Reported measurements

| compound | resistivity [μΩ cm], experimental |
|---|---|
| Cu (Fm-3m, fcc, 293 K) | 1.694 |